Laboratory data

Q: What resistivity has been measured for In (280 K)?
A: 8.25 μΩ cm.

Task: give the experimental result for NbGe2 (298 K).
Answer: resistivity 118 μΩ cm